Reported measurements

formula	unit cell (experimental)
Cu2GeTe3 (diamond-like)	a = 5.92 Å, c = 11.85 Å
Al2O3 (α (corundum))	a = 4.76 Å
Fe4N (powder, γ, in multiphase product, ammonia at 350 C)	a = 3.8 Å
Rb2Cr2O7 (triclinic)	a = 13.55 Å, b = 7.64 Å, c = 7.74 Å